By experiment, one obtains for KAlSi3O8 (at 589 nm, orthoclase, monoclinic, greatest principal value) a refractive index of 1.526.

Measurements on KNO3 (at 656 nm, least principal value) yield a refractive index of 1.331.

By experiment, one obtains for InAs (at 826.6 nm) a refractive index of 3.71.

By experiment, one obtains for Ba(UO2)2(PO4)2(H2O)8 (at 589 nm, uranocircite, artificial, made by base exchange from autunite, in the basal plane) a refractive index of 1.613.

By experiment, one obtains for CaTe3O8 (at 589 nm, carlfriesite) a refractive index of 2.095.

Measurements on MgF2 (at 200 nm, least principal value) yield a refractive index of 1.42.

By experiment, one obtains for YVO4 (tetragonal, average index) a refractive index of 2.1.

Measurements on KB5O8(H2O)4 (at 589 nm, least principal value) yield a refractive index of 1.422.

Measurements on H2O (at 589 nm, hexagonal ice, greatest principal value) yield a refractive index of 1.3104.

Measurements on Gd2SiO5 (at 430 nm) yield a refractive index of 1.8.

By experiment, one obtains for InSb (2e+16 carriers per cm³, at 7870 nm, 298 K) a refractive index of 4.

Measurements on LiAlSi4O10 (at 589 nm, petalite, single value) yield a refractive index of 1.509.

By experiment, one obtains for CsYb(SO4)2(H2O)4 (P21/c, at 665 nm, greatest principal value) a refractive index of 1.556.

By experiment, one obtains for AsS (at 671 nm, realgar, middle principal value) a refractive index of 2.6.

By experiment, one obtains for CaTiO3 (at 589 nm, perovskite, natural mineral, approximate value) a refractive index of 2.38.

By experiment, one obtains for Zn2SiO4 (at 589 nm, β, mean index) a refractive index of 1.7.

Measurements on CdSe (P63mc, wurtzite, far infrared, below TO phonon (static), in the basal plane, 298 K) yield a refractive index of 3.05.

Measurements on Al2O3 (R-3c, sapphire, doped with 0.1 wt% Ti) yield a refractive index of 1.76.

By experiment, one obtains for GdCl3(H2O)6 (at 589 nm, middle principal value) a refractive index of 1.57.

Measurements on CdSe (at 488 nm, along c) yield a refractive index of 2.705.

By experiment, one obtains for YbF3 (at 14000 nm) a refractive index of 1.32.

By experiment, one obtains for Pb3MgNb2O9 (at 632.8 nm, 298 K) a refractive index of 2.53.

By experiment, one obtains for CaAl2Si6O16(H2O)5 (at 589 nm, epistilbite, least principal value) a refractive index of 1.505.

By experiment, one obtains for Ca3Si2O7 (at 589 nm, kilchoanite, greatest principal value) a refractive index of 1.65.